Reported measurements

formula & method & unit cell \\
\hline
CsCdGdTe3 (orthorhombic) & experiment & a = 4.512 Å, b = 16.783 Å, c = 11.818 Å \\
Al2O3 (ι, orthorhombic) & experiment & c = 2.87 Å \\
Pu (delta-prime, body-centered tetragonal, 738 K) & experiment & a = 3.34 Å, c = 4.44 Å \\
Y2Ba4Cu7O15 & experiment & a = 3.85 Å, b = 3.87 Å, c = 50.3 Å \\